Values from experiment

formula & method & melting point [K] \\
\hline
Ar (solid, triple point) & experiment & 83.85 \\
CaSiO3 (congruent) & experiment & 1817 \\
BaPb3 & experiment & 890 \\
Li2O (Fm-3m, fluorite, approximate) & experiment & 1705 \\
BaTe (cubic) & experiment & 1783 \\
NaAlSi3O8 & experiment & 1393 \\
Sb & experiment & 904.15 \\
HgCl2 (orthorhombic) & experiment & 553 \\